Values from experiment

According to lab measurements, KNbO3 (Amm2, orthorhombic) has a density of 4.621 g/cm³.

In the laboratory, Fe2O3 (hematite) shows a density of 5.16 g/cm³.

In the laboratory, Am (ABAC hexagonal, 298 K) shows a density of 13.6 g/cm³.

In the laboratory, BeF2 (tetragonal crystal or glass) shows a density of 2.1 g/cm³.

In the laboratory, HgSe (298 K) shows a density of 8.245 g/cm³.

According to lab measurements, Rb3ZnBr5 has a density of 3.708 g/cm³.

In the laboratory, Cu3TbS3 (P-3, trigonal) shows a density of 5.94 g/cm³.

According to lab measurements, Pb2P2S6 (monoclinic) has a density of 4.78 g/cm³.

In the laboratory, Mn2B shows a density of 7.186 g/cm³.

According to lab measurements, NaAl1.5As0.5(As2O7)2 (triclinic, X-ray density) has a density of 4.03 g/cm³.

In the laboratory, Cr2N shows a density of 6.51 g/cm³.

According to lab measurements, YB12 (Fm-3m, powder, UB12 type, X-ray density) has a density of 3.444 g/cm³.

In the laboratory, CrCl2 (298 K) shows a density of 2.9 g/cm³.

According to lab measurements, MoS2 (molybdenite, hexagonal) has a density of 5.06 g/cm³.

In the laboratory, U3Si shows a density of 15.58 g/cm³.

In the laboratory, Pb2As2O5 (P21/c, paulmooreite) shows a density of 6.95 g/cm³.

In the laboratory, Au (Fm-3m, fcc) shows a density of 19.2 g/cm³.

According to lab measurements, Pd0.8815Al0.102Ru0.0165 (polycrystal, fcc solid solution, annealed) has a density of 10.8 g/cm³.

According to lab measurements, Fe3Al2(SiO4)3 (Ia-3d, almandine) has a density of 4.31 g/cm³.

According to lab measurements, TaBe12 has a density of 4.182 g/cm³.

In the laboratory, Al2Si2O5(OH)4 (P1, kaolinite, X-ray density, 298 K) shows a density of 2.594 g/cm³.

In the laboratory, Tl (P63/mmc, hcp, 298 K) shows a density of 11.9 g/cm³.

In the laboratory, Zn4(OH)2Si2O7(H2O) (Cmm2, hemimorphite, 298 K) shows a density of 3.482 g/cm³.

According to lab measurements, Li2Na4Fe2Si12O30 (emeleusite) has a density of 2.76 g/cm³.